| compound | magnetic order, experimental |
|---|---|
| Tb (at very low temperature) | ferromagnetic |